Values from experiment

By experiment, one obtains for C76 (fullerene solid, pi plasmon only) a bulk plasmon energy of 6.1 eV.